Measured properties

Experiment gives Cu a Young's modulus of 115 GPa.